composition	nanoindentation hardness (lab-measured) [GPa]
ZrC (polycrystal, 50 mN load)	26.4
Au (film, (100) face, 207 nm single-crystal film on NaCl, depth 10% of thickness)	2.79
Ni73.8Co14.5Cu11.7 (film, electrodeposited, nanocrystalline, grain size about 25 nm)	8
Au (film, electrodeposit from cyanide bath, about 300 nm grains, fine pores, 298 K)	1
TiO2 (film, deposited in vacuum, 1e-6 mbar)	9.1
Ta (350.2 K)	1.28
CuAl2 (polycrystal, θ, 500 mN load)	5.33
C (amorphous, film, tetrahedral amorphous (ta-C), sp3-rich monolayered film, 320 nm thick, on Si)	38.5
Si3N4 (deep indents at high load)	22.9
Cr0.52Al0.48N (film)	22
C (disordered graphite-like, indentation hardness; particles from ball-milled C60 at 8 GPa, 1000 C)	22
Mo (film)	2.7